Measured properties

Mg6Fe2(OH)16CO3(H2O)4 by measurement -> unit cell a = 6.2 Å, c = 46.6 Å
CsC8 (hexagonal) by measurement -> unit cell a = 4.945 Å, c = 17.76 Å
Cu2FeO3F (Fd-3m, spinel) by measurement -> unit cell a = 8.418 Å
Ni0.66Mo6Se8 (triclinic, 300 K) by measurement -> unit cell a = 6.727 Å, b = 6.582 Å, c = 6.751 Å
Co21Sb2B6 (Fm-3m, Cr23C6 type (tau)) by measurement -> unit cell a = 10.595 Å
Cu6O8InCl (Fm-3m, powder) by measurement -> unit cell a = 9.166 Å
NaFe2Al(PO4)3 (ferrorosemaryite) by measurement -> unit cell a = 11.838 Å, b = 12.347 Å, c = 6.297 Å
SmRh2 (Fd-3m, MgCu2 type) by measurement -> unit cell a = 7.539 Å